Measured properties

When EuC6 (in-plane Eu spins, stage-1 graphite intercalation compound) is measured, the magnetic order is antiferromagnetic.
When PtMn (face-centred tetragonal) is measured, the magnetic order is antiferromagnetic.
When VF2 is measured, the magnetic order is antiferromagnetic.
When Nd0.5Sr0.5MnO3 (CE-type, charge-ordered, zero field) is measured, the magnetic order is antiferromagnetic.
Researchers measured EuErCuS3 (Pnma, Eu2CuS3 type) and found that its magnetic order is ferrimagnetic.
When FeAu (P4/mmm, film, L1_0) is measured, the magnetic order is ferromagnetic.
When LaOFeAs (Fe sublattice, spin-density wave) is measured, the magnetic order is antiferromagnetic.
When CrUS3 is measured, the magnetic order is antiferromagnetic.